| Material | Eg (eV) |
|---|---|
| ZnGeP2 | 2.2 |
| LaPO4 | 8.7 |